Experimental results

composition	gap (negative if inverted) (lab-measured) [eV]
HgTe	-0.3
HgTe (F-43m, zincblende, E(Γ6) - E(Γ8), semimetal, 4.2 K)	-0.3